Q: What density has been measured for NaCl (4 K)?
A: 2.22 g/cm³.

Task: give the experimental result for NaCa2Al5Si5O20(H2O)6 (thomsonite, natural mineral, specific gravity).
Answer: density 2.3 g/cm³

Q: What density has been measured for Tl2Mg(SO4)2(H2O)6 (293 K)?
A: 3.573 g/cm³.

Q: What density has been measured for ZnAs2O4 (P21/c, leiteite)?
A: 4.62 g/cm³.